{"formula": "Er2Ir2O7 (Fd-3m, pyrochlore, weak ferromagnetic transition)", "source": "experimental", "Curie temperature [K]": 140}
{"formula": "FeRh (Pm-3m, CsCl type)", "source": "experimental", "Curie temperature [K]": 675}
{"formula": "Sn0.95Fe0.05O2 (P42/mnm, ceramic, rutile)", "source": "experimental", "Curie temperature [K]": 360}
{"formula": "Gd0.125Dy0.875", "source": "experimental", "Curie temperature [K]": 120}
{"formula": "NdFe4B4", "source": "experimental", "Curie temperature [K]": 10}
{"formula": "EuS", "source": "experimental", "Curie temperature [K]": 16.5}
{"formula": "GdNi2 (crystalline)", "source": "experimental", "Curie temperature [K]": 81}
{"formula": "YTiO3 (perovskite)", "source": "experimental", "Curie temperature [K]": 29}
{"formula": "Fe2.65Pd97.35 (polycrystal)", "source": "experimental", "Curie temperature [K]": 90}
{"formula": "NdN (Fm-3m, NaCl type, ferrimagnetic order uncertain)", "source": "experimental", "Curie temperature [K]": 32}
{"formula": "Ni3B7O13I (Pca21, weak ferromagnet)", "source": "experimental", "Curie temperature [K]": 60}
{"formula": "Y2Fe17 (R-3m, Th2Zn17 type)", "source": "experimental", "Curie temperature [K]": 330}
{"formula": "Lu3Fe5O12 (Ia-3d, garnet, ferrimagnetic Neel point)", "source": "experimental", "Curie temperature [K]": 539}
{"formula": "La0.5Pr0.5(Fe0.88Si0.12)13 (thermally induced first-order transition)", "source": "experimental", "Curie temperature [K]": 186}
{"formula": "Fe2P (P-62m)", "source": "experimental", "Curie temperature [K]": 214}
{"formula": "CuCr2S3Cl (spinel)", "source": "experimental", "Curie temperature [K]": 218}
{"formula": "K2AgF4 (α, layered perovskite)", "source": "experimental", "Curie temperature [K]": 13.4}
{"formula": "La1.2Sr1.4Ca0.4Mn2O7", "source": "experimental", "Curie temperature [K]": 102}
{"formula": "GdPd", "source": "experimental", "Curie temperature [K]": 38}
{"formula": "Cr2S3 (CVD-grown, ferrimagnetic ordering (Néel) temperature)", "source": "experimental", "Curie temperature [K]": 120}
{"formula": "Gd2Fe14B", "source": "experimental", "Curie temperature [K]": 661}
{"formula": "Fe2MnSi (DO3, approximate, second-order transition)", "source": "experimental", "Curie temperature [K]": 250}
{"formula": "Co0.6Zn0.4Fe2O4 (Fd-3m, spinel, ferrimagnetic ordering, printed as Néel temperature)", "source": "experimental", "Curie temperature [K]": 513}
{"formula": "RbNiF3 (6H)", "source": "experimental", "Curie temperature [K]": 139}